Experimental results

MnCr2S4 (fit above 300 K) by measurement -> Curie-Weiss temperature -10 K
Co3O4 (Fd-3m, spinel) by measurement -> Curie-Weiss temperature -50 K
UPd2Al3 (high-temperature Curie-Weiss fit, in the basal plane) by measurement -> Curie-Weiss temperature -40 K
FeO (Fm-3m, NaCl type) by measurement -> Curie-Weiss temperature -195 K
(Ni0.9Fe0.1)79P13B8 (amorphous, from high-temperature susceptibility, corrected for Ni79P13B8 matrix) by measurement -> Curie-Weiss temperature 152 K
GdBa2Cu3O7.08 (orthorhombic, as grown in O2) by measurement -> Curie-Weiss temperature -2 K
N2H6UF7 by measurement -> Curie-Weiss temperature -111 K
TbB6 (fit 80-300 K) by measurement -> Curie-Weiss temperature -35 K
CoBr2 by measurement -> Curie-Weiss temperature -6 K
TbFeSi3 by measurement -> Curie-Weiss temperature 47 K
CoO (fcc magnetic-ion lattice) by measurement -> Curie-Weiss temperature -330 K
KCs2MnF6 (I4/mmm, powder) by measurement -> Curie-Weiss temperature -5 K
USnRh (P-62m, Fe2P type) by measurement -> Curie-Weiss temperature 20 K
MnGa2S4 (C2/c, alpha, monoclinic) by measurement -> Curie-Weiss temperature -50 K
RbMg0.18Mn0.82Cl3 by measurement -> Curie-Weiss temperature -140 K
CrSb by measurement -> Curie-Weiss temperature -1000 K
La12Fe57.5As41 (field parallel to ac plane, fit 150-300 K) by measurement -> Curie-Weiss temperature 128.5 K
Pr2(SO4)3 (fit at 293-673 K with temperature-independent term) by measurement -> Curie-Weiss temperature -41.2 K
CeRu2Al10 (amorphous, Curie-Weiss fit above 30 K) by measurement -> Curie-Weiss temperature -20 K
Mn(SO3NH2)2(H2O)3 (85 to 289 K) by measurement -> Curie-Weiss temperature 0 K
MnF2 (P42/mnm, rutile) by measurement -> Curie-Weiss temperature -80 K
KCoF3 by measurement -> Curie-Weiss temperature -125 K
Bi1.6Fe0.42Ti2O7 (Fd-3m, pyrochlore, oxygen-deficient, O7-δ) by measurement -> Curie-Weiss temperature -40 K
Nd2Co12P7 (P-6, polycrystal, Zr2Fe12P7 type, Co sublattice, two-sublattice Curie-Weiss fit above 180 K, for Co) by measurement -> Curie-Weiss temperature 144 K
Mn27Si47 (fitted over 130-200 K, possible second-phase effects) by measurement -> Curie-Weiss temperature 5 K
Rh2MnTl (B2) by measurement -> Curie-Weiss temperature 90 K
SmMn2Si2 by measurement -> Curie-Weiss temperature 301 K
GdOs2Si2 by measurement -> Curie-Weiss temperature 27 K
Pb0.96Mn0.04Te (Curie-Weiss fit with diamagnetic host term) by measurement -> Curie-Weiss temperature -1.3 K
Ho (polycrystal) by measurement -> Curie-Weiss temperature 86 K
PrRu4As12 (Im-3, filled skutterudite) by measurement -> Curie-Weiss temperature -6.2 K
Mn5Si3 (P63/mcm, hexagonal) by measurement -> Curie-Weiss temperature -9.1 K